Reported measurements

## TmNiO3 (orthorhombic)
Measured results
magnetic order: antiferromagnetic

## FeNi (P4/mmm, L1_0)
Measured results
magnetic order: ferromagnetic